{"formula": "CrO2Cl2", "source": "experimental", "melting point [°C]": -95}
{"formula": "GeBr4", "source": "experimental", "melting point [°C]": 26}